Ni by measurement -> Curie temperature 629.4 K
La0.67Sr0.33MnO3 (film, annealed in flowing oxygen at 850 C, approximate value) by measurement -> Curie temperature 350 K
GdFe4As12 (Im-3, polycrystal, filled skutterudite, ferromagnetic-like transition, ferrimagnetic or canted) by measurement -> Curie temperature 56 K
Fe2Cr0.95Mn0.05Al (simple cubic, disordered) by measurement -> Curie temperature 385 K